Laboratory data

Task: give the experimental result for AgAuTe4 (sylvanite, shortest of three Ag-Te pairs in distorted octahedron, for Ag-Te).
Answer: bond length 2.74 Å